[experimental] Er2(SO4)3 (Pbcn, orthorhombic): density = 3.7 g/cm³